Values from experiment

Experiments find that SrTcO3 (Pnma, orthorhombic perovskite, for Tc, 4 K) has an ordered moment of 2.13 μB.